{"formula": "TiC (ceramic, 1373 K)", "source": "experimental", "thermal conductivity [W/(m K)]": 40}
{"formula": "CaSO4 (CaSO4 II (anhydrite))", "source": "experimental", "thermal conductivity [W/(m K)]": 4.757}
{"formula": "NaCl (at liquid air temperature)", "source": "experimental", "thermal conductivity [W/(m K)]": 38}
{"formula": "Sb (200 K)", "source": "experimental", "thermal conductivity [W/(m K)]": 30}
{"formula": "SiC (ceramic, 98% SiC with free Si, 2-5% porosity, 1273 K)", "source": "experimental", "thermal conductivity [W/(m K)]": 21}
{"formula": "Mg0.2Ni0.2Cu0.2Co0.2Zn0.2O", "source": "experimental", "thermal conductivity [W/(m K)]": 2.95}
{"formula": "Pb (473 K)", "source": "experimental", "thermal conductivity [W/(m K)]": 32.8}
{"formula": "Ga2O3 (β, Sn-doped, along [010], 298 K)", "source": "experimental", "thermal conductivity [W/(m K)]": 27}
{"formula": "ZnSnAs2 (298 K)", "source": "experimental", "thermal conductivity [W/(m K)]": 7.4}
{"formula": "Cu (100 K)", "source": "experimental", "thermal conductivity [W/(m K)]": 463}
{"formula": "MgSiO3 (orthorhombic enstatite, along b, 300 K)", "source": "experimental", "thermal conductivity [W/(m K)]": 2.72}
{"formula": "SiC (ceramic, pressureless sintered, 3.2 g/cm3)", "source": "experimental", "thermal conductivity [W/(m K)]": 83.74}
{"formula": "Ba8Ga16Si30 (type I clathrate, total, 298 K)", "source": "experimental", "thermal conductivity [W/(m K)]": 1.55}
{"formula": "WC (hexagonal)", "source": "experimental", "thermal conductivity [W/(m K)]": 110}
{"formula": "KCl (at 0 or 20 °C)", "source": "experimental", "thermal conductivity [W/(m K)]": 7.1}
{"formula": "ZrBe13 (1033 K)", "source": "experimental", "thermal conductivity [W/(m K)]": 28}
{"formula": "Cu2Se (298 K)", "source": "experimental", "thermal conductivity [W/(m K)]": 1.57}
{"formula": "Sn (β, 293.15 K)", "source": "experimental", "thermal conductivity [W/(m K)]": 62.5}
{"formula": "BeO (473 K)", "source": "experimental", "thermal conductivity [W/(m K)]": 146}
{"formula": "Zn (100 K)", "source": "experimental", "thermal conductivity [W/(m K)]": 122}
{"formula": "PbS", "source": "experimental", "thermal conductivity [W/(m K)]": 2.9}
{"formula": "ZrC (ceramic, pressed and sintered, 2673 K)", "source": "experimental", "thermal conductivity [W/(m K)]": 38}
{"formula": "S (rhombic, 173 K)", "source": "experimental", "thermal conductivity [W/(m K)]": 0.415}
{"formula": "Cu (engineering material)", "source": "experimental", "thermal conductivity [W/(m K)]": 385}